{"formula": "EuF3 (4f, ionization energy from vacuum level, main peak, for Eu)", "source": "experimental", "core-level binding energy [eV]": 17.5}
{"formula": "NaAlSi3O8 (albite, 1s, for Na)", "source": "experimental", "core-level binding energy [eV]": 1072.2}
{"formula": "SiC (F-43m, (001) face, 3C, Si 2p, relative to valence band maximum, not Fermi level, for Si)", "source": "experimental", "core-level binding energy [eV]": 99.1}
{"formula": "Fe2(SO4)3 (1s, for O)", "source": "experimental", "core-level binding energy [eV]": 531.8}
{"formula": "Te (3d3/2, for Te)", "source": "experimental", "core-level binding energy [eV]": 582.8}
{"formula": "NH4NO3 (solid, 1s, ammonium nitrogen, for N)", "source": "experimental", "core-level binding energy [eV]": 402}
{"formula": "TiC (1s, for C)", "source": "experimental", "core-level binding energy [eV]": 281}
{"formula": "NiWO4 (W 4f7/2, for W)", "source": "experimental", "core-level binding energy [eV]": 35.2}
{"formula": "CuO (film, monoclinic, 2p1/2, for Cu)", "source": "experimental", "core-level binding energy [eV]": 954.2}
{"formula": "Ag (3p1/2, for Ag)", "source": "experimental", "core-level binding energy [eV]": 603.6}
{"formula": "W (4f7/2, for W)", "source": "experimental", "core-level binding energy [eV]": 31.4}
{"formula": "Ra (4p1/2, for Ra)", "source": "experimental", "core-level binding energy [eV]": 1058}
{"formula": "Ho (4s, exchange-split, for Ho)", "source": "experimental", "core-level binding energy [eV]": 432.4}
{"formula": "SnO (Sn 3d5/2, for Sn)", "source": "experimental", "core-level binding energy [eV]": 485.9}
{"formula": "CuFeS2 (chalcopyrite, Cu 2p main peak, unleached mineral surface, C 1s at 284.6 eV, for Cu)", "source": "experimental", "core-level binding energy [eV]": 932.25}
{"formula": "I (M4 (3d3/2), for I)", "source": "experimental", "core-level binding energy [eV]": 631}
{"formula": "Bi2Sr2CaCu2O8 (1s, lower-energy line of two, annealed in Ar, for O)", "source": "experimental", "core-level binding energy [eV]": 528.3}
{"formula": "NiWO4 (4f7/2, for W)", "source": "experimental", "core-level binding energy [eV]": 36}
{"formula": "C (diamond, C 1s, for C)", "source": "experimental", "core-level binding energy [eV]": 286.1}
{"formula": "Ge (3d3/2, for Ge)", "source": "experimental", "core-level binding energy [eV]": 29}
{"formula": "NiO (film, 1s, Ni2+ (NiO) component, Li-doped film, for O)", "source": "experimental", "core-level binding energy [eV]": 529.3}
{"formula": "CuInSe2 (film, 2p3/2, for Cu)", "source": "experimental", "core-level binding energy [eV]": 931.8}
{"formula": "Tl2O (1s, C1s at 285.0 eV, for O)", "source": "experimental", "core-level binding energy [eV]": 528.9}
{"formula": "SiC (P63mc, 4H, Si 2s, wafer with native oxide, for Si)", "source": "experimental", "core-level binding energy [eV]": 150.98}
{"formula": "Li (1s, for Li)", "source": "experimental", "core-level binding energy [eV]": 55}
{"formula": "C3N4 (powder, graphitic, 1s, for N)", "source": "experimental", "core-level binding energy [eV]": 398.8}
{"formula": "Dy (3d5/2, for Dy)", "source": "experimental", "core-level binding energy [eV]": 1295}
{"formula": "Ag0.33V2O5 (powder, 3d3/2, fitted component in mixture with V2O5, for Ag)", "source": "experimental", "core-level binding energy [eV]": 373.6}
{"formula": "NaF (1s, C 1s = 285.0 eV reference, for Na)", "source": "experimental", "core-level binding energy [eV]": 1071.4}
{"formula": "BaZrO3 (4d5/2, C1s at 285.0 eV, for Ba)", "source": "experimental", "core-level binding energy [eV]": 89}
{"formula": "AlN (film, 1s, N-implanted Al, 1x10^18 ions/cm2, at projected range depth, for N)", "source": "experimental", "core-level binding energy [eV]": 396.8}
{"formula": "NiO (film, Ni 3p, p-type, sputtered with 16.67% O2, for Ni)", "source": "experimental", "core-level binding energy [eV]": 67}